Experimental results

As measured, Au (for Ag) is found to have an activation energy of diffusion of 159 kJ/mol.
As measured, Nb0.05Zr0.90Mo0.05 (polycrystal, for Nb, 1473 to 1773 K) is found to have an activation energy of diffusion of 234 kJ/mol.
As measured, Cu (for V, 955 to 1342 K) is found to have an activation energy of diffusion of 215 kJ/mol.
As measured, Cu (for Ni) is found to have an activation energy of diffusion of 235 kJ/mol.
As measured, Fe (polycrystal, α, from Snoek relaxation peak, for N, 300 K) is found to have an activation energy of diffusion of 79 kJ/mol.
As measured, Ta (below 200 K, for H) is found to have an activation energy of diffusion of 3.9 kJ/mol.
Cu (for Ir, 1184 to 1303 K) was studied experimentally, and its activation energy of diffusion equals 276 kJ/mol.
As measured, Nb0.10Ti0.90 (polycrystal, for Nb, 1123 to 1573 K) is found to have an activation energy of diffusion of 151 kJ/mol.
Mg (P63/mmc, hcp (A3), for Mg, along c, 775 to 906 K) was studied experimentally, and its activation energy of diffusion equals 139 kJ/mol.
Fe0.9165Si0.0835 (chemical diffusion, for Si, 1173 to 1373 K) was studied experimentally, and its activation energy of diffusion equals 215 kJ/mol.
Zn (for Zn, in the basal plane, 513 to 683 K) was studied experimentally, and its activation energy of diffusion equals 106 kJ/mol.
As measured, Zn0.9943Ag0.0057 (for Zn, in the basal plane, 593 to 688 K) is found to have an activation energy of diffusion of 97 kJ/mol.
As measured, Ni10Fe40Al50 (Pm-3m, B2, for Ni) is found to have an activation energy of diffusion of 271 kJ/mol.
As measured, ZnO (for Zn, 1223 to 1643 K) is found to have an activation energy of diffusion of 308 kJ/mol.
Ti (Im-3m, β, self-diffusion, for Ti, 1172 to 1813 K) was studied experimentally, and its activation energy of diffusion equals 131 kJ/mol.
As measured, Er (polycrystal, for C, 953 to 1473 K) is found to have an activation energy of diffusion of 117 kJ/mol.